Task: give the experimental result for CaNpF6 (P-3c1, LaF3 type).
Answer: unit cell a = 6.918 Å, c = 7.1 Å

Q: What unit cell has been measured for Co (P63/mmc, α, hcp, in vacuo)?
A: a = 2.501 Å, c = 4.066 Å.